Values from experiment

compound	hyperfine field (experimental) [kOe]
Sm3Fe5O12 (garnet, tetrahedral site, for Fe, 303 K)	399
FeCl3 (saturation value, for Fe, 0 K)	468
Sm3Fe5O12 (tetrahedral site, for Fe, 303 K)	399
Fe (bulk iron, for Fe, 4.2 K)	340
PtMnSb (F-43m, C1b, Sb site, positive sign, for Sb, 77 K)	220
Ca2FeMoO6 (ordered perovskite, for Fe, 0 K)	490
Fe3P (lowest-field of three Fe sites, for Fe, 90 K)	185
Fe3O4 (magnetite, low-temperature (below Verwey transition), octahedral Fe3+(I) site, for Fe, 78 K)	535
EuO (Fm-3m, NaCl type, from fit to specific heat below 0.7 K, for Eu)	300
Mn2Sn (powder, filled NiAs type, approximate; just below Curie point; field positive, for Sn, 250 K)	40
Fe2O3 (R-3c, powder, α (hematite), hematite phase in coal ash prepared at 750 °C in air, for Fe)	517
CdCr2S4 (57Fe probe in host, for Fe, 0 K)	51
Zr0.8U0.2Fe2 (for Fe, 85 K)	185
FeOOH (Pnma, goethite, for Fe, 300 K)	379
FeNi3 (Pm-3m, AuCu3 type, Fe site in perfectly ordered state, from line-profile fit, for Fe)	277
Fe3P (highest-field of three Fe sites, for Fe, 90 K)	295
Nd2Fe17N2.6 (6c site, for Fe, 85 K)	362
Rh2CoSn (Sn site, for Sn, 77 K)	51
Fe2C (ε-carbide, hexagonal, third of three components, catalytically synthesized at 160 C, for Fe)	130
Fe70Pt10B20 (amorphous, most probable field, low temperature (80 K or below), for Fe)	290
Pd2MnSb (Fm-3m, L2_1, for Sb, 100 K)	585
Fe89Zr11 (amorphous, average of field distribution, melt-spun, zero applied field, for Fe, 140 K)	182
Fe2O3 (film, β, d site, for Fe, 80 K)	355
Fe2.65Pd97.35 (polycrystal, saturation value, zero external field, field negative, for Fe, 0 K)	314